Experiment gives CuSeO4 (298 K) a formation enthalpy of -114 kcal/mol. Experiments find that K2S (298 K) has a formation enthalpy of -91 kcal/mol. Experiments find that PbTiO3 (distorted CaTiO3 type, 298 K) has a formation enthalpy of -286 kcal/mol. Experiment gives AuCl (298 K) a formation enthalpy of -8.7 kcal/mol.